Experimental results

CrB2 (50 g load) by measurement -> microindentation hardness 2100 kgf/mm²
WB (Cmcm, β, orthorhombic Bf CrB-type, 50 g load) by measurement -> microindentation hardness 2600 kgf/mm²
Sb by measurement -> microindentation hardness 70 kgf/mm²
Zr (α) by measurement -> microindentation hardness 80 kgf/mm²
Nb3B4 (rhombic) by measurement -> microindentation hardness 2290 kgf/mm²
TiSi (Pnma, FeB type, 100 g load) by measurement -> microindentation hardness 1039 kgf/mm²
Zn (film, hexagonal, electrodeposited from cyanide solution) by measurement -> microindentation hardness 90 kgf/mm²
NbC (load 30 g) by measurement -> microindentation hardness 1961 kgf/mm²